Experimental results

Experiments find that PbS (stoichiometric, for S, 773 to 1023 K) has a diffusion prefactor D0 of 6.8e-05 cm²/s.

Experiments find that RbC24 (stage-2 graphite intercalation compound, for Rb) has a diffusion prefactor D0 of 0.00025 cm²/s.

Experiment gives Fe (Im-3m, δ, for Fe, 1678 to 1788 K) a diffusion prefactor D0 of 8.3 cm²/s.

Experiments find that Mo0.16U0.84 (γ, chemical interdiffusion, for Mo) has a diffusion prefactor D0 of 0.096 cm²/s.

Experiment gives Si (intrinsic (low dopant concentration), for Sb) a diffusion prefactor D0 of 0.21 cm²/s.

Experiment gives Ni0.879Cu0.121 (for Cu, 1327 to 1533 K) a diffusion prefactor D0 of 1.5 cm²/s.

Experiment gives InAs (F-43m, zincblende, for In) a diffusion prefactor D0 of 600000 cm²/s.

Experiments find that Ni (for Cu) has a diffusion prefactor D0 of 0.27 cm²/s.

Experiments find that Ni (best fit to combined results, for Ni, 1143 to 1677 K) has a diffusion prefactor D0 of 1.3 cm²/s.

Experiments find that Si (for Sn, 1323 to 1567 K) has a diffusion prefactor D0 of 32 cm²/s.

Experiments find that GaAs (for Be) has a diffusion prefactor D0 of 7e-06 cm²/s.

Experiments find that Ta (for H, 133 to 250 K) has a diffusion prefactor D0 of 2.8e-06 cm²/s.

Experiments find that Fe0.889Si0.111 (for Fe, 1173 to 1373 K) has a diffusion prefactor D0 of 0.63 cm²/s.

Experiment gives Zr (Im-3m, polycrystal, β, for V, 1166 to 1480 K) a diffusion prefactor D0 of 8.9e-05 cm²/s.

Experiments find that Mo0.8Nb0.2 (chemical interdiffusion, for Mo, 1673 to 2648 K) has a diffusion prefactor D0 of 0.052 cm²/s.

Experiment gives Cu2O (for Cu) a diffusion prefactor D0 of 0.044 cm²/s.

Experiments find that PbTe (in vacuum, for Te, 773 to 1073 K) has a diffusion prefactor D0 of 2.7e-06 cm²/s.

Experiments find that SiO2 (amorphous, for H2) has a diffusion prefactor D0 of 0.00095 cm²/s.

Experiments find that Fe (Fm-3m, γ (fcc), 0.1 wt% C, for C) has a diffusion prefactor D0 of 0.78 cm²/s.

Experiments find that Ge (dilute, below 1200 K, for Cu) has a diffusion prefactor D0 of 0.00019 cm²/s.

Experiments find that Pd (Fm-3m, fcc, lattice self-diffusion, for Pd) has a diffusion prefactor D0 of 0.21 cm²/s.

Experiments find that Ge (for Cu, 850 to 1200 K) has a diffusion prefactor D0 of 5.5 cm²/s.

Experiments find that Zr (polycrystal, β, for V, 1473 to 1673 K) has a diffusion prefactor D0 of 0.32 cm²/s.

Experiment gives U (for Fe, 1060 to 1263 K) a diffusion prefactor D0 of 0.00027 cm²/s.

Experiment gives Bi (self-diffusion, for Bi, along c, 485 to 542 K) a diffusion prefactor D0 of 0.0012 cm²/s.

Experiments find that Au (Fm-3m, fcc, self-diffusion, for Au) has a diffusion prefactor D0 of 0.1 cm²/s.

Experiments find that Ti (Im-3m, β, for C) has a diffusion prefactor D0 of 108 cm²/s.

Experiments find that Zn (for In, in the basal plane, 544 to 686 K) has a diffusion prefactor D0 of 0.11 cm²/s.

Experiment gives Au0.726Ag0.274 (198Au tracer, for Au, 990 to 1265 K) a diffusion prefactor D0 of 0.041 cm²/s.

Experiments find that Si (intrinsic diffusion, for B) has a diffusion prefactor D0 of 3.2 cm²/s.

Experiments find that Nb0.196Ti0.804 (polycrystal, for Ti, 1223 to 1784 K) has a diffusion prefactor D0 of 0.0032 cm²/s.

Experiment gives Na (for Ag, 298 to 351 K) a diffusion prefactor D0 of 0.02 cm²/s.